- SiO2 (amorphous, fused silica, 100 g load): Knoop hardness (measured) 575 kgf/mm²
- SiO2 (amorphous, Type V, dry synthetic): Knoop hardness (measured) 600 kgf/mm²
- NaCl (Fm-3m, halite): Knoop hardness (measured) 32 kgf/mm²
- Al: Knoop hardness (measured) 32 kgf/mm²
- Ti5Si3 (P63/mcm, D8_8, 100 g load): Knoop hardness (measured) 986 kgf/mm²
- ZnS (polycrystal, CVD standard grade, 100 g load): Knoop hardness (measured) 230 kgf/mm²
- Ge ((110) face, 25 g load): Knoop hardness (measured) 780 kgf/mm²
- MgF2 (polycrystal, hot-pressed Irtran): Knoop hardness (measured) 575 kgf/mm²
- TlCl0.7Br0.3: Knoop hardness (measured) 30 kgf/mm²
- GaAs: Knoop hardness (measured) 590 kgf/mm²
- TiO2 (P42/mnm, rutile): Knoop hardness (measured) 1000 kgf/mm²
- KBr (cubic): Knoop hardness (measured) 6 kgf/mm²